YbCl2 | lab-measured | melting point 723 °C
(XeOF4)2VF5 (approximate) | lab-measured | melting point -37 °C
MnSi (cubic) | lab-measured | melting point 1280 °C
Sm3O4Br | lab-measured | melting point 1980 °C
H2SeO4 (P212121, orthorhombic) | lab-measured | melting point 62 °C
KAlSiO4 (kaliophilite, orthorhombic) | lab-measured | melting point 1800 °C
SnCl2 | lab-measured | melting point 246 °C
Ca3(PO4)2 (melts with some dissociation) | lab-measured | melting point 1755 °C